Values from experiment

Researchers measured As (298 K) and found that its standard entropy is 35 J/(mol K).
Researchers measured Ca (298 K) and found that its standard entropy is 42 J/(mol K).
When Sm (298 K) is measured, the standard entropy is 70 J/(mol K).
Researchers measured Cu2Te (298.15 K) and found that its standard entropy is 135 J/(mol K).
Researchers measured Al2Se3 (298 K) and found that its standard entropy is 157 J/(mol K).
When Mg (298 K) is measured, the standard entropy is 33 J/(mol K).
Researchers measured AlF3 (298.15 K) and found that its standard entropy is 66 J/(mol K).
Researchers measured (NH4)2SnCl6 (cubic) and found that its standard entropy is 431 J/(mol K).
Researchers measured S (standard-state polymorph, 298 K) and found that its standard entropy is 32 J/(mol K).
Researchers measured ZnS (298.15 K) and found that its standard entropy is 58 J/(mol K).
Researchers measured Pb (Fm-3m, fcc, 298.15 K) and found that its standard entropy is 65 J/(mol K).
Researchers measured FeCO3 (siderite, 298 K) and found that its standard entropy is 93 J/(mol K).